Reported measurements

- SnS2 (298 K): formation enthalpy (measured) -154 kJ/mol
- FeP (relative to white phosphorus, 298 K): formation enthalpy (measured) -138 kJ/mol
- Ti0.998O0.002 (α, 298 K): formation enthalpy (measured) -1.2 kJ/mol
- Rb2SeO4 (298 K): formation enthalpy (measured) -1110 kJ/mol
- Ag2Hg3GeSe6 (derived from EMF at 152-182 C, 298 K): formation enthalpy (measured) -248 kJ/mol
- ZrB2 (298 K): formation enthalpy (measured) -321 kJ/mol
- SnO2 (298 K): formation enthalpy (measured) -581 kJ/mol
- KH (cubic, 298 K): formation enthalpy (measured) -58 kJ/mol
- ZrC (Fm-3m, B1, 298 K): formation enthalpy (measured) -197 kJ/mol
- Na2O2 (298 K): formation enthalpy (measured) -505 kJ/mol
- AuSn (Δ, 273 K): formation enthalpy (measured) -30 kJ/mol
- MnTiO3 (pyrophanite, 298.15 K): formation enthalpy (measured) -1360 kJ/mol
- MgO (298 K): formation enthalpy (measured) -602 kJ/mol
- NaCN (298 K): formation enthalpy (measured) -90 kJ/mol
- FeO (298 K): formation enthalpy (measured) -267 kJ/mol
- NaClO3 (cubic, 298 K): formation enthalpy (measured) -358 kJ/mol